Measured properties

| compound | activation energy of diffusion [kcal/mol], lab-measured |
|---|---|
| Pd0.8Ag0.2 (for H) | 5.3 |
| Er (for Er, in the basal plane, 1475 to 1684 K) | 72 |